Laboratory data

Researchers measured MnO(OH) (at 589 nm, manganite, least principal value) and found that its refractive index is 2.25.
Researchers measured As2S3 (amorphous, film, at 1240 nm, as evaporated, 2.33 um film) and found that its refractive index is 2.384.
When MgSO4(H2O)5 (P-1, at 589 nm, pentahydrite, middle principal value) is measured, the refractive index is 1.492.
When AgI (at 589 nm, along c, 298 K) is measured, the refractive index is 2.229.
When Mn(OH)2 (P-3m1, at 589 nm, pyrochroite, along c) is measured, the refractive index is 1.729.
When SiC (F-43m, 3C, infrared, 300 K) is measured, the refractive index is 2.55.
Researchers measured InP (at 800 nm) and found that its refractive index is 3.47.
Researchers measured SrHAsO4 (at 589 nm, least principal value) and found that its refractive index is 1.635.
Researchers measured SiO2 (amorphous, fused quartz, visible) and found that its refractive index is 1.448.
Researchers measured NaAlSiO4 (at 589 nm, nepheline, along c) and found that its refractive index is 1.537.
When InN (3e+20 carriers per cm³, at 659.5 nm, wurtzite, heavily doped, 300 K) is measured, the refractive index is 3.12.
When SiO2 (P42/mnm, at 589 nm, stishovite, in the basal plane, 293 K) is measured, the refractive index is 1.799.
When BaB2O4 (R3c, at 532 nm, β, along c) is measured, the refractive index is 1.5555.
When As2S3 (amorphous, at 25000 nm) is measured, the refractive index is 1.79.
Researchers measured NaHSO4 (P-1, at 589 nm, triclinic, least principal value) and found that its refractive index is 1.43.
Researchers measured Ba5(PO4)3Cl (P63/m, at 589 nm, alforsite, apatite type, synthetic, along c) and found that its refractive index is 1.694.